Laboratory data

- Nd2CuO4 (in-plane Cu-O distance in CuO2 sheet, for Cu-O, in the basal plane): bond length (experimental) 1.973 Å
- N5Sb2F11 (terminal bond of the N5+ ion, for N-N): bond length (experimental) 1.11 Å
- Al4CoLa (Pmma, orthorhombic, for Co-Al): bond length (experimental) 2.33 Å
- CoAs3 (Im-3, skutterudite, for Co-As): bond length (experimental) 2.337 Å
- CsI (Pm-3m, CsCl type, for Cs-I): bond length (experimental) 3.95 Å
- Ca3Cr2Si3O12 (Ia-3d, garnet, X site, shorter of two sets of four, for Ca-O): bond length (experimental) 2.36 Å
- BaCl2 (Pnma, PbCl2 type, for Ba-Cl): bond length (experimental) 3.15 Å
- UO2 (Fm-3m, fluorite, for U-O): bond length (experimental) 2.368 Å
- CaSb2O6 (P-31m, powder, hexagonal, P-31m, doped with 2 mol% Mn4+, for Ca-O): bond length (experimental) 2.43 Å
- PaOCl2 (Pbam, shortest of several Pa-O distances, Pa(1)-O(1), for Pa-O): bond length (experimental) 2.191 Å
- CsReCl4 (equatorial Cl(c) site of Re3Cl12 ion, for Re-Cl): bond length (experimental) 2.52 Å
- PdAl2Cl8 (P21/c, terminal Cl, for Al-Cl): bond length (experimental) 2.075 Å